Values from experiment

compound	formation enthalpy (experimental) [kJ/mol]
Dy2O3 (298 K)	-1866
NiTiO3 (R-3, 298 K)	-1202.4
Mn3O4 (tetragonal, 298 K)	-1385
NaBrO3 (298 K)	-334.09
CaSO4 (anhydrous, 298 K)	-1434.5
Co3O4 (298 K)	-866.1
MoS2 (hexagonal, 298 K)	-275.7
YN (298 K)	-301